| compound | formation enthalpy [kJ/mol], experimental |
|---|---|
| BaH2 | -171 |
| FeS2 (Pnnm, marcasite, 298 K) | -169.4 |
| W2N (298 K) | -71 |
| In2Te5 | -191.7 |
| Pb3O4 (298 K) | -723.9 |
| Ag5Zn8 (γ-brass, 298 K) | -59.8 |
| Ca3Al2Si3O12 (grossular, 298 K) | -6622 |
| Ce(SO4)2 | -2347 |
| FeCl2 (298 K) | -341.2 |
| CoBr2 (298 K) | -211.7 |
| BaF2 (298 K) | -1207.1 |
| VO (298 K) | -432 |
| Al4C3 (298.15 K) | -208.8 |
| CaMg(CO3)2 (dolomite, 298 K) | -2314.2 |
| NpBr3 (298 K) | -730.2 |
| (NH4)2SO4 (298 K) | -1191.9 |
| UN (298.15 K) | -296.49 |
| VC0.88 (cubic, 298 K) | -101.9 |
| LiBr(H2O) (298.15 K) | -662.3 |
| MnBi (NiAs type, 298 K) | -20.1 |
| CoSO4 (α, 298.15 K) | -888.26 |
| Mn4N (ε) | -131 |
| WSi2 (tetragonal) | -92.9 |
| Li2C2 (298 K) | -59.4 |
| Mg2Sn | -70.3 |
| PbSeO4 (298 K) | -609.2 |
| VO (cubic) | -432 |
| V2O3 (298 K) | -1213 |
| NaIO4 (298 K) | -429.28 |
| CdTe | -100 |
| Cu3Sn (ε, 298 K) | -31 |
| CuTlS2 (298 K) | -93.6 |